Reported measurements

Measurements on MnFe2O4 (spinel, along [100]) yield a saturation magnetostriction of -25 10⁻⁶.

Measurements on Fe3O4 (Fd-3m, inverse spinel, along [111], 298 K) yield a saturation magnetostriction of 77.6 10⁻⁶.

By experiment, one obtains for Ni0.8015Fe0.1678W0.0307 (along [111]) a saturation magnetostriction of 0.63 10⁻⁶.

By experiment, one obtains for Mn0.40Fe2.60O4 (along [111], 293 K) a saturation magnetostriction of 63 10⁻⁶.

By experiment, one obtains for Ni0.8167Fe0.1387V0.0446 (along [100]) a saturation magnetostriction of 0.77 10⁻⁶.

By experiment, one obtains for Fe0.311Ni0.689 (polycrystal, fcc, 70 wt% Ni, 87 K) a saturation magnetostriction of 12.6 10⁻⁶.

By experiment, one obtains for Fe0.83Ga0.17 (polycrystal, zone-melted 40 mm rod, along rod axis, poor <001> texture, 25 MPa compressive prestress, approximate) a saturation magnetostriction of 150 10⁻⁶.

Measurements on Y3Fe5O12 (Ia-3d, garnet, along [111], 78 K) yield a saturation magnetostriction of -5.2 10⁻⁶.